In the laboratory, TiB2 (adiabatic, 298 K) shows a bulk modulus of 251 GPa. According to lab measurements, KCl (0 K) has a bulk modulus of 21 GPa. In the laboratory, Kr (Fm-3m, fcc, adiabatic, 0 K) shows a bulk modulus of 3.5 GPa. In the laboratory, Ni67Al25Co8 shows a bulk modulus of 189 GPa. According to lab measurements, ZnO (P63mc, zincite, adiabatic) has a bulk modulus of 139.4 GPa. In the laboratory, Bi2Sr2CaCu2O8 (85 K superconducting phase, tetragonal cell assumed) shows a bulk modulus of 61 GPa. In the laboratory, TiO2 (P42/mnm, rutile, 298 K) shows a bulk modulus of 222 GPa. In the laboratory, FeCO3 shows a bulk modulus of 117 GPa. According to lab measurements, Be has a bulk modulus of 115.1 GPa. In the laboratory, Fe2SiO4 (Pnma, fayalite (olivine), adiabatic, 298 K) shows a bulk modulus of 134 GPa. According to lab measurements, C (Fd-3m, diamond, 13C enriched (13C fraction 0.992)) has a bulk modulus of 442.9 GPa. In the laboratory, Mg0.91Fe0.09SiO3 (Pnma, bridgmanite, isothermal, K0' = 4) shows a bulk modulus of 259 GPa. In the laboratory, GaSb (amorphous) shows a bulk modulus of 35 GPa. In the laboratory, Rh (isothermal, 298 K) shows a bulk modulus of 270.4 GPa. In the laboratory, CeO2 shows a bulk modulus of 220 GPa. According to lab measurements, Pb (298 K) has a bulk modulus of 42 GPa.